Laboratory data

Measurements on Cu2OSeO3 (P213, onset of long-period helical order) yield a Néel temperature of 58 K. Measurements on DyAl yield a Néel temperature of 20 K. Measurements on MnSiF6(H2O)6 yield a Néel temperature of 0.17 K. By experiment, one obtains for HoMnO3 (hexagonal, Mn sublattice ordering) a Néel temperature of 72 K. Measurements on Sr2Mn3Sb2O2 (Mn2 sublattice (Mn-Sb layers)) yield a Néel temperature of 300 K. By experiment, one obtains for Na0.33V2O5 (C2/m, β, approximate value) a Néel temperature of 22 K. Measurements on Tm (powder) yield a Néel temperature of 53 K. Measurements on HoS (Fm-3m, rocksalt) yield a Néel temperature of 19 K. Measurements on TmTe (Fm-3m, NaCl type, type II antiferromagnetic order) yield a Néel temperature of 0.5 K. By experiment, one obtains for TbNiGe (Pnma, TiNiSi type) a Néel temperature of 18 K. Measurements on CeRh0.25Pd0.75Sn (P-62m, polycrystal, ZrNiAl type) yield a Néel temperature of 3 K. By experiment, one obtains for YCrO3 (powder, weak ferromagnetism below TN) a Néel temperature of 139 K. Measurements on Mn3GaN yield a Néel temperature of 290 K. Measurements on Ca3Ru2O7 (zero field) yield a Néel temperature of 56 K. By experiment, one obtains for Er (to c-axis modulated order) a Néel temperature of 85 K. Measurements on CrSb yield a Néel temperature of 725 K. By experiment, one obtains for Sr0.94Ir0.77O2.68 (orthorhombic perovskite) a Néel temperature of 185 K. By experiment, one obtains for Fe (Fm-3m, fcc) a Néel temperature of 80 K. Measurements on Dy (P63/mmc, α, hcp, paramagnetic to helicoidal antiferromagnetic) yield a Néel temperature of 178.5 K. Measurements on MnO2 (P42/mnm, pyrolusite (beta, rutile type), helical antiferromagnetic structure) yield a Néel temperature of 92 K. Measurements on NiO (rocksalt, bulk) yield a Néel temperature of 525 K. By experiment, one obtains for CoK2(SO4)2(H2O)6 a Néel temperature of 0.193 K. By experiment, one obtains for Sm0.6Sr0.4MnO3 (154Sm isotope; A-type antiferromagnetic clusters in magnetically inhomogeneous sample) a Néel temperature of 120 K. Measurements on DyCoSn yield a Néel temperature of 10 K. By experiment, one obtains for KMnCl3 a Néel temperature of 100 K. Measurements on CoO (film, approximate, thin strained epitaxial films (between MnO or on Ag)) yield a Néel temperature of 300 K. Measurements on FeO(OH) (powder, goethite (α), particle size 6000 A) yield a Néel temperature of 395 K. Measurements on PrBa2Cu3O6.93 (orthorhombic, Pr sublattice ordering) yield a Néel temperature of 17.5 K. By experiment, one obtains for NdBa2Cu3O6.1 (Cu2 sublattice ordering) a Néel temperature of 430 K. By experiment, one obtains for Fe2Mo3O8 a Néel temperature of 60 K. By experiment, one obtains for Mn (Fm-3m, fcc) a Néel temperature of 580 K. By experiment, one obtains for TbRhRuSi2 (onset of sine-modulated magnetic structure) a Néel temperature of 27 K.